Researchers measured PbSe (Fm-3m, rock-salt, 300 K) and found that its hole mobility is 950 cm²/(V s).
When Ge (film, 1.3e+16 carriers per cm³, sputter epitaxy film on Si, annealed at 700 C, undoped p-type, Hall) is measured, the hole mobility is 1180 cm²/(V s).
When Si (heavily B-diffused layer (950 C), laser melted, sheet carrier density 2.5e16 cm-2) is measured, the hole mobility is 29 cm²/(V s).
Researchers measured CuInS2 (I-42d, 1e+17 carriers per cm³, chalcopyrite, p-type, annealed under maximum S or Se pressure, 298 K) and found that its hole mobility is 15 cm²/(V s).
When GaP (6.6e+16 carriers per cm³, undoped, solution-grown, usually compensated, 300 K) is measured, the hole mobility is 100 cm²/(V s).
When ZnSe (film, p-type, N-doped epilayer, hole density 1.83e17 cm-3 at 293 K, Hall, 77 K) is measured, the hole mobility is 239 cm²/(V s).
Researchers measured ZnO (film, 8.9e+18 carriers per cm³, p-type, Li-N codoped, PLD on sapphire, Hall) and found that its hole mobility is 0.75 cm²/(V s).
Researchers measured PdO (film, polycrystalline film, p-type, 300 K) and found that its hole mobility is 17 cm²/(V s).
Researchers measured Si (2e+16 carriers per cm³, minority carriers, n-type Czochralski, dopant-compensated; carrier density is of electrons) and found that its hole mobility is 252 cm²/(V s).
Researchers measured InSb (largest measured, nearly pure, 300 K) and found that its hole mobility is 750 cm²/(V s).
When CeFe4P12 (polycrystal, 1.4e+19 carriers per cm³, filled skutterudite, approximate, hot-pressed, p-type) is measured, the hole mobility is 25 cm²/(V s).
When Zn3P2 (film, approximate, p-type polycrystalline film, 10 um grains, Hall) is measured, the hole mobility is 10 cm²/(V s).
Researchers measured Ge (Hall, 300 K) and found that its hole mobility is 2200 cm²/(V s).
When GaN (film, Mg-doped p-type, deuterated and reactivated at 850 C, peak mobility, Hall, 205 K) is measured, the hole mobility is 9.2 cm²/(V s).
When Ru0.5Pd0.5Sb3 (1e+20 carriers per cm³, 298 K) is measured, the hole mobility is 53 cm²/(V s).
Researchers measured SiC (P63mc, 6H, 298 K) and found that its hole mobility is 95 cm²/(V s).